Reported measurements

- Ni0.526Pd0.474 (cF4, 298 K): unit cell (experimental) a = 3.73 Å